{"formula": "GdCo2 (for Gd, 4.2 K)", "source": "experimental", "hyperfine field [kOe]": 35}
{"formula": "GdNi2Si2 (for Gd, 4.1 K)", "source": "experimental", "hyperfine field [kOe]": 266}